## Nb (Im-3m, bcc, 293 K)
Lab-measured results
resistivity: 15.2 μΩ cm

## Cu0.7059Zn0.2941 (293 K)
Lab-measured results
resistivity: 6.08 μΩ cm

## Pu (alpha, 273 K)
Lab-measured results
resistivity: 146 μΩ cm

## Hg (solid, 223 K)
Lab-measured results
resistivity: 21.4 μΩ cm

## C (graphite, pyrolytic, annealed 1 h at 3500 °C or above, in the basal plane, 293 K)
Lab-measured results
resistivity: 42 μΩ cm

## Ce2C3 (293 K)
Lab-measured results
resistivity: 398 μΩ cm

## Cu0.7962Pd0.2038 (400 K)
Lab-measured results
resistivity: 17.78 μΩ cm

## Fe (ingot iron, 99+% purity)
Lab-measured results
resistivity: 11 μΩ cm

## Cu0.8785Au0.1215 (273 K)
Lab-measured results
resistivity: 7.12 μΩ cm

## Pb2Os2O7 (Fd-3m, pyrochlore, 300 K)
Lab-measured results
resistivity: 400 μΩ cm

## Ni3Al (Pm-3m, L1_2, smoothed values, 800 K)
Lab-measured results
resistivity: 60.54 μΩ cm

## Al (conductivity, chemically pure, 273 K)
Lab-measured results
resistivity: 2.62 μΩ cm

## Au (273 K)
Lab-measured results
resistivity: 2.058 μΩ cm

## WC
Lab-measured results
resistivity: 19 μΩ cm

## U (α, along [001], 298 K)
Lab-measured results
resistivity: 32.1 μΩ cm

## HfC (298 K)
Lab-measured results
resistivity: 37 μΩ cm

## K (electrical conductivity, 273 K)
Lab-measured results
resistivity: 6.54 μΩ cm

## Zn (P63/mmc, hcp, given as conductivity)
Lab-measured results
resistivity: 6.02 μΩ cm

## Cu0.706Zn0.294 (polycrystal, 70 wt% Cu, 293 K)
Lab-measured results
resistivity: 6.08 μΩ cm

## Zr (heading says room temperature, text says near 0 C)
Lab-measured results
resistivity: 41 μΩ cm

## Al65Cu20Co15 (decagonal quasicrystal, along c, 298 K)
Lab-measured results
resistivity: 39 μΩ cm

## Pt (273 K)
Lab-measured results
resistivity: 9.84 μΩ cm

## Nb0.96Ta0.04 (annealed, 293 K)
Lab-measured results
resistivity: 17 μΩ cm

## Ti2AlC (300 K)
Lab-measured results
resistivity: 32 μΩ cm